- MgTi2O5 (at 589 nm, least principal value): refractive index (experimental) 2.1
- Nb0.5Ti0.5 (at 1000 nm, annealed 1200 C): refractive index (experimental) 2.5